Experimental results

Na0.7CoO2 (P63/mmc, hexagonal) by measurement -> unit cell a = 2.833 Å, c = 10.88 Å
NaBr (299 K) by measurement -> unit cell a = 5.973 Å
AlCl3 (AlCl3 type) by measurement -> unit cell a = 5.921 Å
SeNb2F14 by measurement -> unit cell a = 7.6 Å, b = 17.38 Å, c = 8.8 Å
Te (γ-Se type) by measurement -> unit cell a = 4.457 Å, c = 5.927 Å
Na0.6VSe2 (R3m, type I, Na0.55TiS2 type, 300 K) by measurement -> unit cell a = 3.482 Å, c = 22.207 Å
Y2Ni10B5 (298 K) by measurement -> unit cell a = 17.594 Å, b = 9.017 Å, c = 9.478 Å
La1.85Sr0.15Cu0.975Zn0.025O4 (powder, tetragonal) by measurement -> unit cell a = 3.777 Å, c = 13.221 Å
U2O5 (α, hexagonal) by measurement -> unit cell a = 3.885 Å, c = 4.082 Å
SrBr2(H2O)6 (P321, trigonal) by measurement -> unit cell a = 8.205 Å, c = 4.146 Å
ZnP2 (black monoclinic) by measurement -> unit cell a = 8.85 Å, b = 7.29 Å, c = 7.56 Å
Cu2GeTe3 (tetragonal, cell with c/a near 1) by measurement -> unit cell a = 5.958 Å, c = 5.935 Å
YGe2 (I41/amd, ThSi2 type) by measurement -> unit cell a = 4.06 Å, c = 13.68 Å
ThSi (orthorhombic) by measurement -> unit cell a = 5.89 Å, b = 7.88 Å, c = 4.15 Å
ZnMgSi2O6 (orthorhombic pyroxene (enstatite type)) by measurement -> unit cell a = 18.201 Å, b = 8.916 Å, c = 5.209 Å
MoCl4 (P-31c, α) by measurement -> unit cell a = 6.05 Å, c = 11.67 Å
Tb2O1.8F0.2Bi (I4/mmm, polycrystal, ThCr2Si2 type, nominal F content, impurity phases present) by measurement -> unit cell a = 3.9 Å, c = 13.289 Å
HgNH2Br (powder) by measurement -> unit cell a = 5.439 Å, b = 4.487 Å, c = 6.761 Å
Mn3O4 (tetragonal spinel, pseudocubic spinel cell, 298 K) by measurement -> unit cell a = 8.151 Å
Lu2Fe3O7 (P63/mmc, (2,1)-type) by measurement -> unit cell c = 28.42 Å
Pb3(SeO3)Cl4(H2O) (orlandiite, triclinic) by measurement -> unit cell c = 9.233 Å
ReF6 (cubic) by measurement -> unit cell a = 6.26 Å
UBe13 (298 K) by measurement -> unit cell a = 10.26 Å
Na6TeW6O24(H2O)22 by measurement -> unit cell a = 10.269 Å, b = 10.575 Å, c = 11.104 Å
Ni3Se4 (wilkmanite) by measurement -> unit cell a = 6.22 Å, b = 3.63 Å, c = 10.52 Å
CeMn5.52Ni5.48 (P4/mbm, Ce(Mn0.55Ni0.45)11 type) by measurement -> unit cell a = 8.33 Å, c = 4.912 Å
CuSeO3 (orthorhombic) by measurement -> unit cell a = 5.962 Å, b = 7.008 Å, c = 12.23 Å
SiC (P63mc, 6H) by measurement -> unit cell a = 3.078 Å, c = 15.102 Å
LaLi(WO4)2 (I41/a, scheelite type) by measurement -> unit cell a = 5.34 Å, c = 11.63 Å
BaAl2Si3O10(H2O)4 (edingtonite, orthorhombic) by measurement -> unit cell a = 9.6 Å, b = 9.7 Å, c = 6.5 Å
Co0.93Fe0.07Si by measurement -> unit cell a = 4.437 Å
Ho2WO6 by measurement -> unit cell a = 11.35 Å, b = 5.33 Å, c = 7.568 Å